Reported measurements

formula	static permittivity (measured)
Ag3AsS3 (proustite, unclamped, at 20 MHz, in the basal plane, 298 K)	16.5
ZnO	9.2
K0.49Na0.49Li0.02NbO3 (at 1 kHz, pseudocubic direction, loss tangent 0.33, along [001], 298 K)	205
ZrSiO4 (zircon, 293 K)	12
Pb0.988(Ti0.48Zr0.52)0.976Nb0.024O3 (ceramic, tetragonal perovskite, clamped, parallel to poling axis)	830
SiO2 (quartz, X-cut, free (constant stress), along a)	4.5
MgTiO3 (film, at 1 MHz, electrophoretic thick film sintered at 900 C, 298 K)	18.3
InSb	17.3
ZnS	8
Ba4.5Nd9Ti18O54 (ceramic, typical value for ceramics)	88
Hf0.248Zr0.752TiO4 (ceramic, high-temperature form (α-PbO2 type), at 50.12 kHz, 98% dense)	44.1
AlN (ceramic, 200 W/m/K grade substrate)	8.6